Laboratory data

composition & method & cohesive energy [kJ/mol] \\
\hline
Pd (enthalpy of atomisation at 298.15 K, 298.15 K) & experiment & 378.2 \\
Mg (standard enthalpy of atomization at 298 K, 298 K) & experiment & 150 \\
W (atomisation enthalpy at 298 K, 298 K) & experiment & 849.4 \\
Ag (0 K) & experiment & 284 \\
C (diamond, 0 K) & experiment & 709 \\
Se (atomisation enthalpy) & experiment & 227 \\
Os (enthalpy of atomisation at 298 K, 298 K) & experiment & 784.1 \\
Ni (standard atomisation enthalpy at 298 K, 298.15 K) & experiment & 425.14 \\
Os (sublimation enthalpy) & experiment & 791 \\
Au (sublimation enthalpy to gas) & experiment & 351 \\
V (standard enthalpy of atomization at 298 K, 298 K) & experiment & 514.6 \\
Sr (enthalpy of atomisation at 298 K, 298 K) & experiment & 160.7 \\
Bi (enthalpy of atomisation at 298 K, not 0 K, 298 K) & experiment & 209.6 \\
La (standard enthalpy of atomization at 298 K, 298 K) & experiment & 423 \\
Th (sublimation enthalpy to atomic gas at 298 K, 298 K) & experiment & 602 \\
U (enthalpy of atomization at 298 K, 298 K) & experiment & 490 \\
Os (P63/mmc, hcp, sublimation enthalpy at 298 K, 298 K) & experiment & 791 \\
Mo (standard atomisation enthalpy) & experiment & 651 \\
K (enthalpy of atomization to monatomic gas at 298 K, 298 K) & experiment & 88.9 \\
S (enthalpy of atomization at 298.15 K, 298.15 K) & experiment & 278.8 \\
Nd (enthalpy of sublimation) & experiment & 327.6 \\
Pb (standard enthalpy of atomisation) & experiment & 195.2 \\
Al (sublimation enthalpy to atoms) & experiment & 330.9 \\
Ag (enthalpy of atomisation at 298 K, 298 K) & experiment & 286 \\
KOH (298 K) & experiment & 980.82 \\
Ba (sublimation energy at 25 C, 298 K) & experiment & 175.6 \\
Re (hcp, heat of atomization at 298 K, 298 K) & experiment & 791 \\
La (enthalpy of formation of monatomic gas at 298 K, 298 K) & experiment & 429.7 \\
Lu (enthalpy of atomization at 298.15 K, 298.15 K) & experiment & 427.6 \\
Fe (sublimation enthalpy to monatomic gas at 298 K, 298 K) & experiment & 416.3 \\
MgCl2 (298 K) & experiment & 1032.4 \\
Nb (bcc, heat of atomization at 298 K, 298 K) & experiment & 775 \\